Laboratory data

[experimental] Si (for C, 1343 to 1673 K): activation energy of diffusion = 2.92 eV
[experimental] Ti (α, for H): activation energy of diffusion = 0.538 eV
[experimental] NaCl (for Ni): activation energy of diffusion = 1.0944 eV
[experimental] Si (for Al, 1333 to 1513 K): activation energy of diffusion = 3.39 eV
[experimental] SiO2 (amorphous, silica glass, network (bridging) oxygen, for O, 1473 to 1673 K): activation energy of diffusion = 4.6999 eV
[experimental] Si (singly positive vacancy component, for B): activation energy of diffusion = 3.46 eV
[experimental] Ca5(PO4)3F (apatite, for Nd, in the basal plane, 1073 to 1523 K): activation energy of diffusion = 3.6068 eV
[experimental] TiAl (γ, Ti-(53-56) at.% Al, for Ti): activation energy of diffusion = 2.59 eV
[experimental] In2O3 (film, oxide on InSb, from oxidation, for In, 581 to 680 K): activation energy of diffusion = 1.35 eV
[experimental] Fe (Im-3m, ferrite (bcc), dilute Fe-C alloys, for C, 788 to 1058 K): activation energy of diffusion = 0.78489 eV
[experimental] Na0.57Ca0.43Al1.43Si2.57O8 (plagioclase, for Sr, 997 to 1347 K): activation energy of diffusion = 2.7321 eV
[experimental] CdTe (for O, 473 to 923 K): activation energy of diffusion = 1.22 eV